Pb0.80Bi0.20 | lab-measured | superconducting temperature 7.95 K